Measured properties

By experiment, one obtains for BN (hexagonal, in the basal plane) a static permittivity of 6.9.
Measurements on Bi2(SnO3)3 (ceramic, at 1 MHz, 293 K) yield a static permittivity of 30.